Laboratory data

Researchers measured Cr22Hf11Sc11Ta34Ti11Zr11 (Im-3m) and found that its superconducting temperature is 4.4 K.

Researchers measured (Pb0.5Cu0.5)(Eu0.75Ce0.25)2(Sr0.875Nd0.125)2Cu2O9 (ceramic, 1222, onset, nominal composition, oxygen content about 9, sintered in O2) and found that its superconducting temperature is 32 K.

Researchers measured Mo48Ru32B20 (amorphous, liquid-quenched) and found that its superconducting temperature is 5.78 K.

When Cr0.6Ru0.4 (P63/mmc, A3, solid solution) is measured, the superconducting temperature is 1.9 K.

Researchers measured YRu4P12 (Im-3, filled skutterudite, approximate) and found that its superconducting temperature is 8.5 K.

Researchers measured Nb (film, maximum for 13-26 nm film, ion-beam deposited) and found that its superconducting temperature is 8 K.

Researchers measured Tb1.2Mo6S8 (rhombohedral) and found that its superconducting temperature is 2.05 K.

Researchers measured Y(Rh0.85Ru0.15)4B4 (I41/acd, LuRu4B4 type) and found that its superconducting temperature is 9.4 K.

Researchers measured V3Os and found that its superconducting temperature is 5.15 K.

When LiBi is measured, the superconducting temperature is 2.47 K.

Researchers measured MgB2 (hexagonal, approximate value) and found that its superconducting temperature is 40 K.

When Rb3Ba3C60 (Im-3, bcc) is measured, the superconducting temperature is 2 K.

When GdBa2Cu3O7 (Gd-123) is measured, the superconducting temperature is 94 K.

When V3Ga (Pm-3n, A15) is measured, the superconducting temperature is 14 K.

When La2CuO4 (K2NiF4 type, oxygen-loaded by annealing under about 500 bar O2; stoichiometric oxide not superconducting; approximate) is measured, the superconducting temperature is 37 K.

When Sn (film, evaporated layer 0.5-1.1 um thick) is measured, the superconducting temperature is 3.88 K.

Researchers measured HgBa2CuO4 (oxygen excess delta, optimum Tc) and found that its superconducting temperature is 97 K.

Researchers measured YBa2Cu3O7 (maximum, at optimal oxygen content (O7-delta)) and found that its superconducting temperature is 92 K.

Researchers measured Pd2YSn and found that its superconducting temperature is 4.9 K.

When MoRe (P42/mnm, D8b) is measured, the superconducting temperature is 7.8 K.

Researchers measured Sn (bulk) and found that its superconducting temperature is 3.7 K.

Researchers measured TlBa2Ca2Cu3O9 (tetragonal, approximate value) and found that its superconducting temperature is 120 K.

Researchers measured Bi2Sr2CaCu2O8.15 and found that its superconducting temperature is 91 K.

When Ti3Sb (Pm-3n, A15) is measured, the superconducting temperature is 5.8 K.